Researchers measured TaMn2 (P63/mmc, C14) and found that its unit cell is a = 4.864 Å, c = 7.943 Å.